Measured properties

composition	unit cell (lab-measured)
PdHg (P4/mmm, potarite, tetragonal)	a = 3.02 Å, c = 3.706 Å
CoMn2O4 (tetragonal spinel, pseudocubic spinel cell, 298 K)	c = 9.31 Å